Values from experiment

Experiment gives GaN (film, 2.3e+15 carriers per cm³, n-type, Si-doped, Hall, 77 K) an electron mobility of 7250 cm²/(V s).
Experiment gives CdS (P63mc, wurtzite, 300 K) an electron mobility of 300 cm²/(V s).
Experiments find that GaSb (n-type, Te-doped, 0.7-3e17 cm-3, average of wafers, 300 K) has an electron mobility of 3000 cm²/(V s).
Experiments find that ZnO (film, 6.2e+17 carriers per cm³, n-type, epitaxial, grown Zn-rich, Hall, 298 K) has an electron mobility of 110 cm²/(V s).
Experiment gives InAs (approximate value, 300 K) an electron mobility of 33000 cm²/(V s).
Experiment gives ZnS (F-43m, sphalerite) an electron mobility of 200 cm²/(V s).
Experiment gives Hg0.74Cd0.26Te (film, 1.3e+15 carriers per cm³, n-type layer grown on GaAs substrate, Hall, 77 K) an electron mobility of 62738 cm²/(V s).
Experiment gives In2O3 (film, 2.7e+19 carriers per cm³, undoped, ALD at 200-250 C) an electron mobility of 84 cm²/(V s).
Experiments find that GaAs (3.4e+17 carriers per cm³, n-type, Te-doped, melt-grown, Hall, 298 K) has an electron mobility of 3400 cm²/(V s).
Experiment gives Si (doping 1e15 cm-3, 300 K) an electron mobility of 1350 cm²/(V s).
Experiment gives InSb (n-type, strongly compensated, ND-NA = 6.2e11 cm-3, 30 K) an electron mobility of 92000 cm²/(V s).
Experiments find that ZnO (film, 6.1e+18 carriers per cm³, n-type, grown at 1 mTorr oxygen on sapphire, Hall, 300 K) has an electron mobility of 13.5 cm²/(V s).
Experiments find that GaAs (film, 1e+19 carriers per cm³, n-type, Si-doped) has an electron mobility of 1000 cm²/(V s).
Experiments find that GaAs (298 K) has an electron mobility of 6500 cm²/(V s).
Experiment gives ZnSe (2.6e+16 carriers per cm³, n-type, Al-doped) an electron mobility of 365 cm²/(V s).
Experiments find that In0.7Ga0.3As has an electron mobility of 12000 cm²/(V s).
Experiments find that InP (film, highest value reported for high-purity MOVPE films, Hall, 77 K) has an electron mobility of 287000 cm²/(V s).
Experiments find that ZnO (film, Ga-doped, pulsed laser deposited) has an electron mobility of 30.9 cm²/(V s).
Experiments find that GaAs (film, 1.1e+14 carriers per cm³, n-type epitaxial layer, Hall, 300 K) has an electron mobility of 6600 cm²/(V s).
Experiment gives GaAs (approximate experimental value, 298 K) an electron mobility of 8000 cm²/(V s).
Experiments find that GaAs (film, n-type, below 1e15 net donors per cm3, highest value obtained, vapor phase epitaxy, 300 K) has an electron mobility of 8000 cm²/(V s).
Experiment gives Cs3Sb (cubic) an electron mobility of 500 cm²/(V s).
Experiment gives ZnO (film, 2.1e+19 carriers per cm³, n-type, Li-implanted at 50 keV, unannealed, Hall, 298 K) an electron mobility of 7.16 cm²/(V s).
Experiments find that Si (approximate, 300 K) has an electron mobility of 1450 cm²/(V s).